{"formula": "NaBi(MoO4)2 (I41/a, scheelite type)", "source": "measured", "elastic constant C16 [GPa]": -11.33}